Experiment gives InAsO4(H2O)2 (orthorhombic, axis setting with a < b < c) a unit cell of a = 9.09 Å, b = 10.344 Å, c = 10.468 Å.
Experiment gives H2Se (cubic, molecular centres on fcc lattice) a unit cell of a = 6.02 Å.
Experiment gives La0.9Sr0.1Ga0.9Mg0.1O3 (orthorhombic) a unit cell of a = 5.533 Å, b = 5.497 Å, c = 7.782 Å.
Experiment gives AuY (Pm-3m, CsCl type, 298 K) a unit cell of a = 3.559 Å.
Experiment gives SiO2 (α-tridymite (hexagonal), high-temperature hexagonal form) a unit cell of a = 5 Å, c = 8.26 Å.
Experiment gives HoGaO3 (orthorhombic) a unit cell of a = 5.251 Å, b = 5.531 Å, c = 7.536 Å.
Experiment gives Ti0.884Ga0.116 (P63/mmc, cph (αTi)) a unit cell of a = 2.92 Å, c = 4.668 Å.
Experiments find that ZrC0.62 (Fm-3m, NaCl type) has a unit cell of a = 4.693 Å.